Task: give the experimental result for ZnFeMnO4 (spinel, Curie-Weiss fit 300-900 K).
Answer: Curie-Weiss temperature -135 K

Task: give the experimental result for V5O9 (metallic phase above 135 K).
Answer: Curie-Weiss temperature -18 K

Task: give the experimental result for Gd (α, fit over 363-634 K).
Answer: Curie-Weiss temperature 302 K

Q: What Curie-Weiss temperature has been measured for Dy3Al2 (along c)?
A: 95 K.

Q: What Curie-Weiss temperature has been measured for CeZn9?
A: 0 K.

Q: What Curie-Weiss temperature has been measured for Sr2MgReO6 (I4/m, double perovskite)?
A: -426 K.

Task: give the experimental result for Co (Fm-3m, fcc).
Answer: Curie-Weiss temperature 1408 K

Task: give the experimental result for Gd (P63/mmc, α (hcp), polycrystal or directional average).
Answer: Curie-Weiss temperature 317 K

Q: What Curie-Weiss temperature has been measured for Mn2Mo(CN)8(H2O)8 (polycrystal, Curie-Weiss fit, 1 kOe field)?
A: -6.052 K.

Q: What Curie-Weiss temperature has been measured for Sr2ScO3CoP (polycrystal)?
A: 6.8 K.

Task: give the experimental result for Fe0.3Mg0.7Al2O4.
Answer: Curie-Weiss temperature -50 K

Q: What Curie-Weiss temperature has been measured for CeFeGe3 (I4mm, BaNiSn3 type)?
A: -90 K.

Task: give the experimental result for NiSO4(H2O)4 (powder, Curie-Weiss fit above 139.7 K, 139.7 to 293.8 K).
Answer: Curie-Weiss temperature -10.6 K

Task: give the experimental result for DyRu2Si2.
Answer: Curie-Weiss temperature 12 K

Q: What Curie-Weiss temperature has been measured for Sm2(SO4)3(H2O)8 (Curie-Weiss fit with added temperature-independent paramagnetism)?
A: -62.5 K.

Task: give the experimental result for Ni(NO3)2(H2O)2.
Answer: Curie-Weiss temperature 2.5 K

Task: give the experimental result for CeFe2Al9.8Si0.2 (Cmcm, polycrystal, YbFe2Al10 type, modified Curie-Weiss fit above 100 K).
Answer: Curie-Weiss temperature -147 K

Q: What Curie-Weiss temperature has been measured for CoFeF5(H2O)2 (powder, Curie-Weiss fit 80-296 K)?
A: -56 K.

Q: What Curie-Weiss temperature has been measured for PuCoGa5 (P4/mmm, approximate, Curie-Weiss fit with constant term)?
A: -2 K.

Task: give the experimental result for NiCl2 (along c).
Answer: Curie-Weiss temperature 67 K

Task: give the experimental result for Cu4O(SeO3)3 (P21/c, powder, monoclinic, modified Curie-Weiss fit with constant term, 1 kOe).
Answer: Curie-Weiss temperature -81 K

Task: give the experimental result for CrS.
Answer: Curie-Weiss temperature -528 K

Q: What Curie-Weiss temperature has been measured for ZnV2O4 (spinel)?
A: -850 K.

Q: What Curie-Weiss temperature has been measured for Ag5Cr3F14 (powder)?
A: -33 K.

Q: What Curie-Weiss temperature has been measured for TmRu2Si2?
A: 65.7 K.

Q: What Curie-Weiss temperature has been measured for PrAu2In (Fm-3m, L2_1 (Heusler))?
A: -5 K.

Task: give the experimental result for BiCr0.3Ga0.7O3 (R3c, fit 150-400 K).
Answer: Curie-Weiss temperature -73.3 K

Task: give the experimental result for Ho (hcp).
Answer: Curie-Weiss temperature 86 K

Task: give the experimental result for CeCd11 (BaHg11 type).
Answer: Curie-Weiss temperature -55 K

Task: give the experimental result for UOSe (Curie-Weiss fit below 300 K).
Answer: Curie-Weiss temperature -10 K

Q: What Curie-Weiss temperature has been measured for LiNi0.5Mn1.5O4 (spinel)?
A: -60 K.

Task: give the experimental result for Eu (polycrystal or average).
Answer: Curie-Weiss temperature 100 K